Reported measurements

LiFePO4 (triphyline) | measured | density 3.58 g/cm³